Values from experiment

composition & method & refractive index \\
\hline
Fe2O3 (R-3c, at 719 nm, hematite, along c) & experiment & 2.725 \\
Al0.4Ga0.6As (at 457.9 nm) & experiment & 4.1 \\
AsS (at 589 nm, realgar, biaxial crystal) & experiment & 2.684 \\
H6K3Al5(PO4)8(H2O)18 (at 589 nm, taranakite, along c) & experiment & 1.502 \\